Experimental results

When Mo2C (P63/mmc, β, Fe2N type) is measured, the resistivity is 71 μΩ cm.